formula	core-level binding energy (lab-measured) [eV]
Ag (3p3/2, relative to Fermi level, for Ag)	573.3
Fe3Si (Fe 2p line, for Fe)	708.5
Al2O3 (1s, for O)	531
CuAu3 (4f7/2, for Au)	83.4
NaSnF3 (3d5/2, for Sn)	487.4
TiO2 (I41/amd, powder, anatase, Ti 2p3/2, C 1s reference at 284.9 eV, for Ti)	458.5
FeO (2p1/2, for Fe)	722.3
RbF (4s1/2, for Rb)	30.8
FeOOH (Fe 2p3/2, for Fe)	711.2
KI (3p1/2, for I)	931.2
KCl (3s, for Cl)	16.3
Fe (3p (unresolved 1/2, 3/2), relative to vacuum level (work function added), for Fe)	57.54
Na2WO4 (1s, for Na)	1071.3
K2O (K 2p3/2, for K)	294.9
Cr2N (film, N 1s, nitride formed by nitrogen implantation of electrodeposited Cr film, for N)	396.9
Cs2SnI6 (Fm-3m, film, 3d5/2, vapour-treated film, attributed to Sn2+, for Sn)	487.3
Sb (4d3/2, relative to valence band top, for Sb)	33.44
Ga (3d, for Ga)	20
TiB2 (for Ti)	454
PtSi (4f, for Pt)	73
Tl (4s, for Tl)	846.4
Gd2O3 (3d3/2, relative to vacuum level, for Gd)	1227.3
FeS1.6Se0.4 (powder, 2p3/2, bulk disulfide, for S)	162.7
Pd (3s, for Pd)	671.2
BN (1s, for B)	190.5
Na2SeO3 (Se 3d5/2, for Se)	57.9
Na2O (1s, approximate, C 1s = 284.6 eV reference, for O)	529.7
Au2O3 (4f7/2, for Au)	85.9
Au (4d3/2 (N4), for Au)	352
Si3N4 (2p, for Si)	101.8
CoSe2 (powder, cubic, 2p1/2, overall peak before deconvolution, for Co)	793.6
Na2S2O3 (2p3/2, one of two inequivalent S sites, for S)	162.3